[experimental] ThSe (Fm-3m, B1): unit cell = a = 5.89 Å
[experimental] Na5Al3F14 (K7_5 type): unit cell = a = 7.02 Å, c = 10.38 Å
[experimental] PaOS (P4/nmm, PbFCl type): unit cell = a = 3.832 Å, c = 6.704 Å
[experimental] CsN3: unit cell = c = 8.04 Å
[experimental] Sr(NO3)2 (powder, cubic, 293 K): unit cell = a = 7.78 Å
[experimental] RbSH (B22): unit cell = a = 5.17 Å, c = 10.3 Å
[experimental] AgLa3GeS7 (hexagonal, along c): unit cell = c = 5.85 Å
[experimental] K2Au2SnS4 (triclinic): unit cell = a = 8.212 Å, b = 9.11 Å, c = 7.314 Å
[experimental] NaBeSi3O7(OH) (epididymite): unit cell = a = 12.66 Å, b = 7.34 Å
[experimental] La2Ni2Mg (P4/mbm, Mo2FeB2 type): unit cell = a = 7.645 Å
[experimental] K3Pd(SO3)2HBr2: unit cell = a = 15.29 Å, b = 10.51 Å, c = 7.13 Å
[experimental] Ce (Fm-3m, fcc, Cu type, phase stable at room temperature): unit cell = a = 5.161 Å
[experimental] Sr(Mn0.5U0.5)O3 (Fm-3m, (NH4)3FeF6 type): unit cell = a = 8.28 Å
[experimental] Ca12Mg4(CO3)4(BO3)7Cl(OH)2(H2O) (sakhaite): unit cell = a = 14.64 Å
[experimental] Nb0.04Cr0.96 (Cr-rich solubility limit): unit cell = a = 2.885 Å
[experimental] MgLu (Pm-3m, CsCl type): unit cell = a = 3.7 Å
[experimental] KCl (300 K): unit cell = a = 6.29 Å
[experimental] LiSrGaN2 (monoclinic, 173 K): unit cell = a = 6.077 Å, b = 10.155 Å, c = 12.641 Å
[experimental] BaBeF4 (α, BaSO4 type): unit cell = a = 8.87 Å, b = 5.3 Å, c = 7.02 Å
[experimental] TaTe4 (orthorhombic, high-pressure modification): unit cell = a = 3.618 Å, b = 13.272 Å, c = 8.685 Å
[experimental] Ni(BrO3)2(H2O)6 (Pa-3, cubic): unit cell = a = 10.272 Å
[experimental] K3Ce2(PO4)3: unit cell = a = 9.3 Å, c = 14.41 Å
[experimental] NiPt3O6 (powder, orthorhombic): unit cell = a = 9.919 Å, b = 7.109 Å, c = 6.234 Å
[experimental] ThInAu2 (Heusler-type ordered CsCl-type, cubic, doubled Heusler-type cell, 300 K): unit cell = a = 7.07 Å
[experimental] Cu2Y2O5 (powder, orthorhombic indexing, axis b'): unit cell = b = 10.801 Å
[experimental] NbSe3: unit cell = b = 3.48 Å
[experimental] GaCl2 (orthorhombic): unit cell = a = 7.24 Å, b = 9.72 Å, c = 9.5 Å
[experimental] Cu4SnS4 (α, monoclinic): unit cell = a = 10.016 Å, b = 13.47 Å, c = 10.101 Å
[experimental] Nd5Fe2B6H6.3 (R-3m, 298 K): unit cell = a = 5.456 Å, c = 24.94 Å
[experimental] CuZr2 (face-centered tetragonal): unit cell = a = 4.536 Å, c = 3.716 Å
[experimental] SmRh3 (P63/mmc, CeNi3 type): unit cell = a = 5.255 Å
[experimental] (NH4)3ScF6 (α, cubic): unit cell = a = 9.26 Å